Experimental results

composition	breakdown field (measured) [MV/cm]
Al2O3 (at 1060 nm, optical breakdown, 30 ps Nd:YAG laser pulses)	13
Ga2O3 (film, trace Zn-doped, ALD, annealed at 400 C, average)	9.1
Ta2O5 (film, film with permittivity 19)	6
KI	0.6
Al2O3 (ceramic, 99.99 wt% pure)	0.91
TiO2 (film, film with permittivity 60)	3.2
InAs (F-43m, zincblende, approximate value, 300 K)	0.04
SiO (film, vacuum evaporated)	2
C (Fd-3m, diamond)	3.8
Ag0.94Bi0.02Nb0.988Sc0.02O3 (ceramic, antiferroelectric phase)	0.21
Ge3N4 (amorphous, film, smooth layer grown by thermal nitridation)	3
KCl (static (DC) field)	1